CdTe (film, cubic, CdCl2 treated (CCT), 10 ppm I in bath, optical absorption, 298 K) was studied experimentally, and its optical gap equals 1.5 eV.
As measured, Nd2S3 (I-43d, γ, Th3P4-defect structure, approximate value, optical absorption) is found to have an optical gap of 3.0 eV.
As measured, Si (amorphous, film, hydrogenated (a-Si:H), heavily phosphorus-doped n+) is found to have an optical gap of 1.6 eV.
Si (amorphous, film, hydrogenated (a-Si:H), solar-cell material) was studied experimentally, and its optical gap equals 1.8 eV.
As measured, Ba0.5Sr0.5TiO3 (film, spin-coated at 5500 rpm on Si(100), annealed 850 C, reflectance Tauc plot) is found to have an optical gap of 3.0 eV.
Ce2SnSe5 was studied experimentally, and its optical gap equals 1.5 eV.
BaTiO3 (film) was studied experimentally, and its optical gap equals 3.5 eV.
As measured, ZnO (film, direct, F-doped, sample ZnO:F(0.2), Burstein-Moss shifted, transmittance) is found to have an optical gap of 3.3 eV.
SnO2 (film, direct, reactively evaporated film) was studied experimentally, and its optical gap equals 4.1 eV.
RuAs2 (direct, approximate, 300 K) was studied experimentally, and its optical gap equals 0.8 eV.
As measured, NiO (film, direct, Al-doped, 5.3 at.% Al, annealed 400 C, transmittance Tauc plot) is found to have an optical gap of 3.7 eV.
As measured, B0.013C0.40H0.587 (amorphous, film, anode-mounted plasma-deposited a-B:C:H, optical absorption) is found to have an optical gap of 2.5 eV.
As measured, CuInS2 (I-42d, film, chalcopyrite, direct, nanocrystalline, 9.8 nm crystallites, grown at 190 C, UV-vis Tauc plot) is found to have an optical gap of 1.5 eV.
As measured, Si0.959H0.041 (film, E04 (energy where absorption is 10^4 cm-1), hydrogenated microcrystalline film, grains about 6 nm, optical transmission, 298 K) is found to have an optical gap of 2.0 eV.
In2Ge2O7 (film, spectroscopic ellipsometry) was studied experimentally, and its optical gap equals 4.0 eV.
As measured, CeRu4P12 (filled skutterudite, optical) is found to have an optical gap of 0.2 eV.